Laboratory data

Measurements on GeSe4 (amorphous, bulk glass) yield a Vickers hardness of 147 kgf/mm².

By experiment, one obtains for Pr (10 kg load) a Vickers hardness of 37 kgf/mm².

By experiment, one obtains for Al2O3 (50 g load) a Vickers hardness of 2720 kgf/mm².

By experiment, one obtains for (Co0.855Nb0.145)98B2 (amorphous) a Vickers hardness of 850 kgf/mm².

By experiment, one obtains for Fe79.3B12.6Si3.8C2.5Al1.1Cu0.7 (amorphous, as-quenched metallic glass) a Vickers hardness of 1080 kgf/mm².

By experiment, one obtains for PuNi3 (R-3m, PuNi3 type, rhombohedral) a Vickers hardness of 485 kgf/mm².

By experiment, one obtains for Ru (polycrystal, annealed, commercial purity) a Vickers hardness of 350 kgf/mm².

By experiment, one obtains for NbMoTa (polycrystal, bcc, as laser-clad deposit, some gas porosity) a Vickers hardness of 459.2 kgf/mm².

Measurements on Ti2N (film, 0.25 N load, 12 um film, reactive evaporation at 500 C) yield a Vickers hardness of 1900 kgf/mm².

By experiment, one obtains for AuGa2 a Vickers hardness of 75 kgf/mm².

By experiment, one obtains for Y3Al5O12 (Ia-3d, (111) face, garnet, 0.5% Nd-doped) a Vickers hardness of 1740 kgf/mm².

Measurements on Hg6Si2O7 (edgarbaileyite, 100 g load) yield a Vickers hardness of 192 kgf/mm².

Measurements on Nb (annealed) yield a Vickers hardness of 90 kgf/mm².

Measurements on SiC (ceramic, α, pressureless-sintered dense commercial ceramic) yield a Vickers hardness of 2800 kgf/mm².

Measurements on Mo0.407Ta0.593 (411 K) yield a Vickers hardness of 400 kgf/mm².

By experiment, one obtains for WC a Vickers hardness of 2080 kgf/mm².

By experiment, one obtains for Mo (polycrystal, plasma e-beam melted ingot; 59 ppm O, 4.1 ppm H) a Vickers hardness of 154 kgf/mm².

By experiment, one obtains for Hf (5 kg load, iodide-process metal) a Vickers hardness of 179 kgf/mm².

Measurements on Cu (polycrystal, annealed, 300 g load, oxygen-free copper) yield a Vickers hardness of 54 kgf/mm².

Measurements on Fe3C yield a Vickers hardness of 800 kgf/mm².

Measurements on NbC (load 0.05 kgf) yield a Vickers hardness of 2400 kgf/mm².

Measurements on Si3N4 (ceramic, HV30, tool ceramic) yield a Vickers hardness of 2500 kgf/mm².

By experiment, one obtains for Tm (10 kg load) a Vickers hardness of 48 kgf/mm².

By experiment, one obtains for Ta0.958Mo0.042 (polycrystal, powder metallurgy wire, annealed at 2600 C) a Vickers hardness of 140 kgf/mm².

Measurements on Au (Fm-3m, fcc) yield a Vickers hardness of 25 kgf/mm².

Measurements on Fe3C (cementite) yield a Vickers hardness of 1200 kgf/mm².

By experiment, one obtains for ZrC (microhardness) a Vickers hardness of 3000 kgf/mm².

Measurements on MgO ((100) face, 500 g load) yield a Vickers hardness of 910 kgf/mm².

Measurements on TiC yield a Vickers hardness of 3100 kgf/mm².

Measurements on Ti (polycrystal, bulk metallurgical metal) yield a Vickers hardness of 97 kgf/mm².

Measurements on Fe3C (orthorhombic) yield a Vickers hardness of 900 kgf/mm².

By experiment, one obtains for Th (polycrystal, fcc, electron-beam melted three times, 80 ppm O) a Vickers hardness of 42 kgf/mm².